Reported measurements

| formula | piezoelectric coefficient e33 [C/m²], experimental |
|---|---|
| Ba2NaNb5O15 | 4.3 |